K2TiF6 | experimental | unit cell a = 5.72 Å, c = 4.66 Å
IrSn1.5Te1.5 (trigonal) | experimental | unit cell a = 13.18 Å